Values from experiment

compound & method & bulk modulus [GPa] \\
\hline
Fe2SiO4 (isothermal, isotropic average, 500 K) & experiment & 131.7 \\
CrMnFeCoNi (fcc, 300 K) & experiment & 144 \\
Mo3Al2C (powder, β-Mn type, Birch equation of state fit, 298 K) & experiment & 221 \\
NaAlSi2O6 (clinopyroxene, 298 K) & experiment & 142.6 \\
Lu (hcp) & experiment & 50 \\
Sr(NO3)2 (from single-crystal elastic constants, 293 K) & experiment & 33.7 \\
Ba (isothermal, 298 K) & experiment & 10.3 \\
Ti2O3 (R-3c, α-Al2O3 type, adiabatic, Hill average of single-crystal constants, 296 K) & experiment & 207.63 \\
V2O3 (R-3c, α-Al2O3 type (trigonal), adiabatic, Hill average, 273 K) & experiment & 168.3 \\
HgTe (F-43m, zincblende, low-temperature limit) & experiment & 47.5 \\
TiC (initial value from lattice parameter compression, shock-based marker pressure scale) & experiment & 247 \\
B6O (ceramic, with <1% boron, extrapolated to zero porosity, 298 K) & experiment & 223 \\
Pb5Ge3O11 (trigonal, Hill average of single-crystal constants, adiabatic, 298 K) & experiment & 39.51 \\
Fe0.668Ni0.332 (paramagnetic-state modulus) & experiment & 121 \\
La2CuO4 (powder, orthorhombic) & experiment & 135 \\
Fe (α, 300 K) & experiment & 168 \\